Experimental results

- GaAs (8e+13 carriers per cm³, split-off, 30 K): hole mass (experimental) 0.154 m_e
- GaAs (density-of-states, 300 K): hole mass (experimental) 0.56 m_e
- InAs (F-43m, zinc blende, light holes, 300 K): hole mass (experimental) 0.025 m_e
- InP (zincblende, light holes, 300 K): hole mass (experimental) 0.12 m_e
- GaSb (cubic (Td), heavy holes): hole mass (experimental) 0.35 m_e
- SiC (P63mc, 4H, in the basal plane, 298 K): hole mass (experimental) 0.66 m_e
- CdSe (P63mc, wurtzite, top valence band, in the basal plane): hole mass (experimental) 0.5 m_e
- PbSe (curvature mass, multiple valence band maxima, transverse, 298 K): hole mass (experimental) 0.047 m_e
- InSb (average over warped surface, heavy holes): hole mass (experimental) 0.4 m_e
- GaAs (heavy holes, 300 K): hole mass (experimental) 0.45 m_e
- Si (magnetic field along [110], light holes): hole mass (experimental) 0.16 m_e
- GaAs (F-43m, zincblende, along [100], heavy holes): hole mass (experimental) 0.34 m_e